GdBaSrCu3O7 (maximum value) by measurement -> superconducting temperature 86 K
GeV3 (Pm-3n, Cr3Si type) by measurement -> superconducting temperature 8.2 K
Ir3Lu7 (P63mc, D10_2) by measurement -> superconducting temperature 0.72 K
V3Al (Pm-3n, A15, highest reported, composition may deviate from 3:1) by measurement -> superconducting temperature 12 K
PbMo6Se8 by measurement -> superconducting temperature 3.9 K
(Pb0.675Cu0.325)Sr2(Y0.65Ca0.35)Cu2O7 (ceramic, 1212, onset, quenched from 800 C, oxygen content nominal) by measurement -> superconducting temperature 45 K
Pb1.2Mo6Se8 (Chevrel phase) by measurement -> superconducting temperature 3.8 K
LuOs3B2 (hP6 (CaCu5 type)) by measurement -> superconducting temperature 4.6 K
Ba0.68K0.32Fe2As2 (optimally hole-doped) by measurement -> superconducting temperature 38 K
Ba2Ca2Cu3O8 (0223, highest reported, optimized doping, nominal formula) by measurement -> superconducting temperature 120 K
Pb2Sr2Y0.5Ca0.5Cu3O8 by measurement -> superconducting temperature 50 K
TaSe2 (P63/mmc, 2H) by measurement -> superconducting temperature 0.2 K
MoN (MoN type) by measurement -> superconducting temperature 15 K
Tl2Ba2Ca2Cu3O10 by measurement -> superconducting temperature 120 K
TlBa2Ca3Cu4O11 (1234) by measurement -> superconducting temperature 122 K
YBa1.8La0.2Cu3O7.10 (orthorhombic 1-2-3, onset) by measurement -> superconducting temperature 90 K